Experiment gives Mg (polycrystal, 298 K) a Young's modulus of 43 GPa. Experiments find that B4C (ceramic, commercial ceramic, density 2.50 g/cm3) has a Young's modulus of 460 GPa. Experiment gives Mg (polycrystal, as cast, 298 K) a Young's modulus of 45 GPa. Experiment gives CoSi2 a Young's modulus of 160 GPa. Experiment gives BaTiO3 (ceramic, poled ceramic of density 5.5 g/cm3) a Young's modulus of 110 GPa. Experiments find that TiC (ceramic, specific gravity 4.5, 293 K) has a Young's modulus of 345 GPa. Experiment gives Mg70Ca10Al20 (amorphous) a Young's modulus of 35 GPa. Experiments find that Sr (Fm-3m, fcc) has a Young's modulus of 14 GPa. Experiments find that Mo (Im-3m, bcc) has a Young's modulus of 345 GPa. Experiment gives W ((100) face, in-plane modulus, from elastic compliances, along [100]) a Young's modulus of 395 GPa. Experiments find that MoBe12 (ceramic, 1783 K) has a Young's modulus of 6.9 GPa. Experiment gives Ni (annealed, 293 K) a Young's modulus of 207 GPa. Experiment gives C (graphite, whisker, along whisker axis, 298 K) a Young's modulus of 979 GPa. Experiment gives SiC (1473 K) a Young's modulus of 352 GPa. Experiments find that BN (ceramic, hexagonal, along c, 573 K) has a Young's modulus of 24 GPa. Experiment gives Mg2Al4Si5O18 (ceramic, cordierite, 298 K) a Young's modulus of 110 GPa.